Reported measurements

Au (for Pt, 973 to 1273 K) by measurement -> activation energy of diffusion 201 kJ/mol
Al0.48Li0.50Ag0.02 (for Li, 300 to 368 K) by measurement -> activation energy of diffusion 8.88 kJ/mol
Zr (α, for H) by measurement -> activation energy of diffusion 39.6 kJ/mol
Au (for Au) by measurement -> activation energy of diffusion 183.1 kJ/mol